Experimental results

Experiment gives Gd33Fe67 (amorphous, for Fe-Fe) a bond length of 2.5 Å. Experiments find that AlCl3 (for Al-Cl) has a bond length of 2.3 Å.